{"formula": "PrNi0.67Ge2 (CeNiSi2 type)", "source": "experimental", "unit cell": "a = 4.21 Å, b = 16.68 Å, c = 4.16 Å"}
{"formula": "NaCa3(CO3)2F3(H2O) (P32, sheldrickite)", "source": "experimental", "unit cell": "a = 6.726 Å, c = 15.044 Å"}
{"formula": "AgI (hP4)", "source": "experimental", "unit cell": "a = 4.59 Å"}
{"formula": "Cs11O3Rb2 (II, orthorhombic, Rb/Cs ratio not determined analytically, 183 K)", "source": "experimental", "unit cell": "a = 20.28 Å, b = 12.25 Å, c = 9.023 Å"}